Experimental results

Sr by measurement -> Young's modulus 13.6 GPa